Experimental results

formula, source, linear thermal expansion coefficient [10⁻⁶/K]
Pt (773 K), experimental, 10
"Se (trigonal, along c, 300 K)", experimental, -4.5
"Ta2O5 (α (tetragonal), 296 K)", experimental, 3.2
"ZrO2 (ceramic, structural zirconia ceramic)", experimental, 10
Pt (mean from room temperature to an upper limit between 100 and 390 C), experimental, 9
"Li (bcc, 298 K)", experimental, 46
"LiCaAlF6 (Cr-doped, along a, 298 K)", experimental, 22
PbTe (300 K), experimental, 19.6
(Nd0.2Sm0.2Eu0.2Y0.2Yb0.2)4Al2O9 (300 to 1473 K), experimental, 6.96
"Al2O3 (sapphire, along c, 1500 K)", experimental, 10.9
Ti3SiC2 (298 K), experimental, 9.1
Pb0.884Cd0.116Te (300 K), experimental, 20.7
"SiC (polycrystal, CVD)", experimental, 3.5
GaAs (298 K), experimental, 5.6
"WC (ceramic, mean up to this temperature)", experimental, 4.9
"Al2O3 (ceramic, 99.5% Al2O3, dense, 298 to 473 K)", experimental, 6.9
"AlPO4 (powder, low-cristobalite, along c)", experimental, 44.5
"Al2TiO5 (ceramic, sintered ceramic, not fully dense, bulk density 3.32 g/cm3, 298 to 1273 K)", experimental, 1.22
Mo2B (298 to 773 K), experimental, 5
"TiO2 (ceramic, typical commercial ceramic)", experimental, 8.3
SiC (800 K), experimental, 5
AlN, experimental, 2.69
"Sb (rhombohedral, 293 K)", experimental, 10.5
NiAl (573 K), experimental, 14.2
"Tb (along a, 297 K)", experimental, 9.3
Mo (300 K), experimental, 5.27
"Ca5(PO4)3OH (apatite, along c, 298 to 1173 K)", experimental, 12.8
"CaCO3 (calcite, along c)", experimental, 24.39
Cu (523 K), experimental, 19.5
"Nd0.8Sr0.2CoO3 (Pnma, ceramic, orthorhombic GdFeO3-type perovskite, average on heating in air, oxygen content 3-delta)", experimental, 19.7
"V (body-centered cubic, 298 to 773 K)", experimental, 9.69
"Na2MgAl10O17 (R-3m, β″-alumina, MgO-stabilized, 8.10% Na2O, 5.00% MgO, along c)", experimental, 7.3